Values from experiment

Task: give the experimental result for (K0.5Na0.5NbO3)0.948(LiSbO3)0.052.
Answer: ferroelectric Curie temperature 385 °C

Task: give the experimental result for K3Sr3WNb9O30.
Answer: ferroelectric Curie temperature 70 °C

Task: give the experimental result for BaTiO3 (perovskite, cubic paraelectric to tetragonal ferroelectric).
Answer: ferroelectric Curie temperature 120 °C

Q: What ferroelectric Curie temperature has been measured for La0.1Li0.1NaBa1.8Nb5O15 (orthorhombic tungsten bronze)?
A: 440 °C.